Reported measurements

compound, source, unit cell
"In (face-centered tetragonal, 293 K)", lab-measured, "a = 4.594 Å, c = 4.951 Å"
"EuMnO3 (orthorhombic perovskite, from nitrate solution, oxygen content not analysed)", lab-measured, "a = 5.338 Å, b = 5.842 Å, c = 7.453 Å"
"ErHg3 (P63/mmc, Ni3Sn type)", lab-measured, "a = 6.505 Å, c = 4.866 Å"
"Pm (hP4, 298 K)", lab-measured, "a = 3.65 Å, c = 11.65 Å"